## Ta5Mo20W20Re35Ru20 (P42/mnm, σ)
Lab-measured results
superconducting temperature: 5.7 K

## Mo0.38Re0.62 (film, σ)
Lab-measured results
superconducting temperature: 15 K